Experimental results

In the laboratory, Sm1.85Ce0.15CuO4 (onset of resistive transition) shows a superconducting temperature of 20 K.